compound & method & core-level binding energy [eV] \\
\hline
NiSO4 (2p3/2, for Ni) & experiment & 856.8 \\
TiO2 (2p, lower-energy peak of doublet, for Ti) & experiment & 459.36 \\
YBa2Cu3O7 (film, Y 3d5/2, for Y, 298 K) & experiment & 156.4 \\
Se (2p3/2, for Se) & experiment & 1433.9 \\